Laboratory data

By experiment, one obtains for Al (fcc, tension along [111], derived from measured elastic constants, along [111], 298 K) a Poisson's ratio of 0.34.

By experiment, one obtains for Pb5Ge3O11 (trigonal, Hill average of single-crystal constants, adiabatic, 298 K) a Poisson's ratio of 0.249.